Experiments find that Be (polycrystal, grade S-200 F, 293 K) has a Young's modulus of 303 GPa.
Experiment gives Y3Al5O12 (Nd-doped, about 1e20 per cm3) a Young's modulus of 300 GPa.
Experiments find that TiB2 (fibre) has a Young's modulus of 510 GPa.
Experiments find that ZnO (along a) has a Young's modulus of 163 GPa.
Experiment gives Cu (fcc, 298 K) a Young's modulus of 122 GPa.
Experiment gives Cu0.707Zn0.293 (polycrystal, cold-drawn 27% reduction, 298 K) a Young's modulus of 107 GPa.
Experiments find that Si3N4 (ceramic, sintered with Al2O3 and Y2O3 additives) has a Young's modulus of 313 GPa.
Experiments find that TiC (density 4.5 g/cm3, 293 K) has a Young's modulus of 350 GPa.